| compound | second-harmonic coefficient [pm/V], lab-measured |
|---|---|
| CdSe (at 2120 nm, wurtzite, d33) | 40 |
| KNbO3 (at 1064 nm, orthorhombic, d24) | 11.85 |
| KH2PO4 (at 1060 nm, tetragonal, d36) | 0.43 |
| SbNbO4 (at 1058 nm, d32) | 4.72 |